CeRh3 has no band gap: it is a metal.

Ge10Lu5Rh4 is a metallic conductor, and has no band gap.